{"formula": "Si (n-type Si, with WSi2)", "source": "measured", "Schottky barrier for electrons [eV]": 0.67}
{"formula": "Si (n-type, amorphous alloy contact, annealed 650 C 30 min, with W35Zr65)", "source": "measured", "Schottky barrier for electrons [eV]": 0.56}
{"formula": "Si ((111) face, Pb on Si(111) 7x7 surface, with Pb)", "source": "measured", "Schottky barrier for electrons [eV]": 0.62}
{"formula": "Si (n-type, with Mo)", "source": "measured", "Schottky barrier for electrons [eV]": 0.59}
{"formula": "GaAs ((100) face, n-type, electrochemically deposited metal, with Ru)", "source": "measured", "Schottky barrier for electrons [eV]": 1.09}
{"formula": "GaAs (effective barrier, n-type, direct contact without SiN interlayer, with Ti)", "source": "measured", "Schottky barrier for electrons [eV]": 0.67}
{"formula": "ZnO ((0001) face, solvent-cleaned, air-exposed, with Au)", "source": "measured", "Schottky barrier for electrons [eV]": 0.65}
{"formula": "GaAs ((100) face, n-type, clean surface, with Al)", "source": "measured", "Schottky barrier for electrons [eV]": 0.84}
{"formula": "GaAs ((110) face, n-type, UHV-cleaved, annealed 10 min in N2 at 360 C or above, with Al)", "source": "measured", "Schottky barrier for electrons [eV]": 0.9}
{"formula": "GaAs ((110) face, Au deposited in situ on UHV-cleaved surface, unannealed, with Au)", "source": "measured", "Schottky barrier for electrons [eV]": 0.92}
{"formula": "ZnO ((0001) face, chemically cleaned, air-exposed, highest value, ideality factor 1.08, with Ag)", "source": "measured", "Schottky barrier for electrons [eV]": 1.08}
{"formula": "CdS (vacuum cleaved, with Pt, 300 K)", "source": "measured", "Schottky barrier for electrons [eV]": 0.86}
{"formula": "SiC (P63mc, (0001) face, 4H, as deposited, with W)", "source": "measured", "Schottky barrier for electrons [eV]": 1.17}
{"formula": "GaP (with Al, 300 K)", "source": "measured", "Schottky barrier for electrons [eV]": 1.07}
{"formula": "GaP (with Ag, 300 K)", "source": "measured", "Schottky barrier for electrons [eV]": 1.2}
{"formula": "GaAs ((100) face, n-type, 20 A Se interlayer, with Au)", "source": "measured", "Schottky barrier for electrons [eV]": 0.97}
{"formula": "Si (n-type, doping below 1e17 cm-3, with NiSi)", "source": "measured", "Schottky barrier for electrons [eV]": 0.66}
{"formula": "SiC (P63mc, 4H, n-type, with Au)", "source": "measured", "Schottky barrier for electrons [eV]": 1.73}
{"formula": "CdTe (n-type; average where reported values spread, with Cu, 300 K)", "source": "measured", "Schottky barrier for electrons [eV]": 0.82}
{"formula": "SiC (P63mc, film, (0001) face, 4H, n-type, as deposited, with Mo)", "source": "measured", "Schottky barrier for electrons [eV]": 1.11}
{"formula": "SiC (P63mc, film, 4H, C face, n-type epilayer, with Ni)", "source": "measured", "Schottky barrier for electrons [eV]": 1.87}
{"formula": "Si (with Pd2Si)", "source": "measured", "Schottky barrier for electrons [eV]": 0.74}
{"formula": "GaP (chemically prepared surface, with Au, 298 K)", "source": "measured", "Schottky barrier for electrons [eV]": 1.34}
{"formula": "Si (before irradiation, at 500 kHz, with Au)", "source": "measured", "Schottky barrier for electrons [eV]": 0.89}